Energy gap
- Bi2Mo2O9: 3.1 eV
- Rb3Bi2Br9: 2.62 eV